Reported measurements

formula	Curie temperature (experimental) [°C]
BaFe11.5Cu0.25Si0.25O19 (P63/mmc, ceramic, M-type hexagonal ferrite)	439
Fe	780